{"formula": "InP (film, at 700 nm, evaporated layer)", "source": "experimental", "refractive index": 3.4}
{"formula": "BeAl2O4 (at 589 nm, chrysoberyl, mean over polarisations)", "source": "experimental", "refractive index": 1.75}
{"formula": "V (at 632.8 nm)", "source": "experimental", "refractive index": 3.53}
{"formula": "Mn3Al2(SiO4)3 (at 589 nm, spessartite garnet, natural gem)", "source": "experimental", "refractive index": 1.81}
{"formula": "Rb2Ni(SO4)2(H2O)6 (at 718 nm, middle principal value)", "source": "experimental", "refractive index": 1.4927}
{"formula": "TiO2 (Pbca, at 589 nm, brookite, natural mineral)", "source": "experimental", "refractive index": 2.58}
{"formula": "KBH4 (at 589 nm)", "source": "experimental", "refractive index": 1.49}
{"formula": "ThO2 (film, sputtered film, visible range)", "source": "experimental", "refractive index": 2.04}
{"formula": "K2HfF6 (at 589 nm, middle principal value)", "source": "experimental", "refractive index": 1.461}
{"formula": "Cu2SO5 (C2/m, at 589 nm, dolerophanite, least principal value)", "source": "experimental", "refractive index": 1.715}
{"formula": "SiO2 (amorphous, film, sol-gel film photoirradiated at 40 mW/cm2 and 100 C, not fully dense)", "source": "experimental", "refractive index": 1.43}
{"formula": "Mg2GeO4 (Fd-3m, at 589 nm, spinel)", "source": "experimental", "refractive index": 1.768}